{"formula": "SiC (P63mc, (0001) face, 6H, Si 2p, relative to valence band maximum, not Fermi level, for Si)", "source": "experimental", "core-level binding energy [eV]": 99.1}
{"formula": "BaCO3 (film, 1s, for C)", "source": "experimental", "core-level binding energy [eV]": 290}
{"formula": "CsI (3d3/2, for Cs)", "source": "experimental", "core-level binding energy [eV]": 737.8}
{"formula": "CaF2 (1s, for F)", "source": "experimental", "core-level binding energy [eV]": 685}
{"formula": "Cu0.6Pd0.4 (3s1/2, for Cu)", "source": "experimental", "core-level binding energy [eV]": 121.4}
{"formula": "Po (3d3/2, for Po)", "source": "experimental", "core-level binding energy [eV]": 2798}
{"formula": "BiOCl0.5Br0.5 (powder, 4f7/2, nanosheets, for Bi)", "source": "experimental", "core-level binding energy [eV]": 159.4}
{"formula": "C84 (fullerene solid, 1s, for C)", "source": "experimental", "core-level binding energy [eV]": 284.6}
{"formula": "BiOCl (P4/nmm, powder, tetragonal, 2p3/2, for Cl)", "source": "experimental", "core-level binding energy [eV]": 198.29}
{"formula": "Sm2SrAl2O7 (powder, 3d3/2, for Sr)", "source": "experimental", "core-level binding energy [eV]": 135.8}
{"formula": "TiO2 (film, Ti 2p3/2, undoped film, for Ti)", "source": "experimental", "core-level binding energy [eV]": 458.6}
{"formula": "Zn (2p3/2, relative to vacuum level (work function added), for Zn)", "source": "experimental", "core-level binding energy [eV]": 1026.3}
{"formula": "TiO2 (film, 2p3/2, surface carrying Pt deposit (Pt/Ti 0.1), reduced in Ar at 550 C, for Ti)", "source": "experimental", "core-level binding energy [eV]": 458.7}
{"formula": "In (4s, for In)", "source": "experimental", "core-level binding energy [eV]": 122.8}
{"formula": "VP (P63/mmc, NiAs type, 2p3/2, for P)", "source": "experimental", "core-level binding energy [eV]": 129.1}
{"formula": "TiN (film, 2p3/2, for Ti)", "source": "experimental", "core-level binding energy [eV]": 455.2}